{"formula": "Si (for B, 973 to 1473 K)", "source": "experimental", "activation energy of diffusion [eV]": 3.7}
{"formula": "RbC24 (stage-2 graphite intercalation compound, for Rb)", "source": "experimental", "activation energy of diffusion [eV]": 0.063}
{"formula": "InAs (surface erosion, for Te)", "source": "experimental", "activation energy of diffusion [eV]": 1.3}
{"formula": "Si (low dopant concentration, for He, 1223 to 1473 K)", "source": "experimental", "activation energy of diffusion [eV]": 1.3}